Measured properties

Researchers measured PBH3(NH2)3 (P21/c, X-ray density) and found that its density is 1.13 g/cm³.
When H2O (ice, 263 K) is measured, the density is 0.919 g/cm³.
When W (Im-3m, bcc, 293 K) is measured, the density is 19.25 g/cm³.
When TiBP2O7(OH)3 (tetragonal, calculated from X-ray cell) is measured, the density is 2.872 g/cm³.
When KCu(CN)2 is measured, the density is 2.38 g/cm³.
When Se (amorphous, 298 K) is measured, the density is 4.3 g/cm³.
When TeO2 (orthorhombic (tellurite), 273 K) is measured, the density is 5.91 g/cm³.
When Al7O3(BO3)(SiO4)3 (dumortierite, specific gravity) is measured, the density is 3.41 g/cm³.
Researchers measured Fe2SiO4 (olivine, 298 K) and found that its density is 4.39 g/cm³.
When WB (δ, tetragonal, theoretical (X-ray) density) is measured, the density is 15.74 g/cm³.
When Mn2TiO4 (cubic) is measured, the density is 4.49 g/cm³.
When CaMgSi2O6 (diopside, given as specific gravity) is measured, the density is 3.29 g/cm³.
Researchers measured WOF4 (monoclinic, 298 K) and found that its density is 5.07 g/cm³.
Researchers measured Ir (cubic) and found that its density is 22.421 g/cm³.
When NH4H2AsO4 (tetragonal, paraelectric) is measured, the density is 2.311 g/cm³.
Researchers measured Si3N4 (ceramic) and found that its density is 3.3 g/cm³.
When Pb(OH)Cl (laurionite) is measured, the density is 6.24 g/cm³.
Researchers measured CaCuAlSi2O6(OH)3 (C2/m, papagoite) and found that its density is 3.25 g/cm³.
When Ca2NaSi3O8(OH) (pectolite, approximate) is measured, the density is 2.87 g/cm³.
Researchers measured ZnCr2O4 (Fd-3m, cubic spinel, specific gravity) and found that its density is 5.3 g/cm³.
Researchers measured BaS2 (C2/c, YbS2 type, X-ray density) and found that its density is 3.84 g/cm³.
When C (powder, graphite, synthetic graphite KS-44) is measured, the density is 2.248 g/cm³.
Researchers measured UO2(ClO4)2(H2O)6 and found that its density is 2.57 g/cm³.
When Mn9Mg4Zn2As2Si2O17(OH)14 (R-3c, mcgovernite, measured specific gravity) is measured, the density is 3.72 g/cm³.